Reported measurements

By experiment, one obtains for CuFe3N (film, antiperovskite, polycrystalline 80 nm film on Si(001)) a unit cell of a = 3.774 Å.

Measurements on Ba10(ReO5)6Cl2 (P63cm, apatite) yield a unit cell of a = 10.935 Å.